Measured properties

- NaAlSi2O6(H2O) (powder, analcime, 60 Hz, 250 mesh powder in liquid): static permittivity (measured) 6.36
- BaTiO3 (unclamped, 100 kHz, along c, 298 K): static permittivity (measured) 150
- LiIO3 (for longitudinal-wave transducer element): static permittivity (measured) 6.6
- BaTiO3 (tetragonal, clamped, in the basal plane): static permittivity (measured) 2000
- K0.25Na0.75NbO3 (orthorhombic perovskite, pseudocubic direction, unpoled, along [110], 298 K): static permittivity (measured) 423
- PbI2 (at 0.5 to 1 MHz): static permittivity (measured) 20.8
- S (orthorhombic, static (infinite wavelength), along a): static permittivity (measured) 3.81
- AlN (ceramic, at 1 MHz, commercial substrate grade AN242): static permittivity (measured) 8.7